When Si (approximate solid-solubility limit, for B) is measured, the solid solubility is 4e+20 per cm³. When SiC (P63mc, (0001) face, 6H, carbon face, for Al, 2073 K) is measured, the solid solubility is 3e+19 per cm³. When SiC (P63mc, 6H, maximum, above 2500 C, for Mn) is measured, the solid solubility is 3e+17 per cm³.